What is the bandgap of Cs2Nb4O11? It is 3.7 eV.

NbMo6S8 has no bandgap: it is a metal.